Reported measurements

Researchers measured U0.85Th0.15Sb and found that its magnetic order is antiferromagnetic. When CePdAl (partially ordered, one third of moments disordered) is measured, the magnetic order is antiferromagnetic.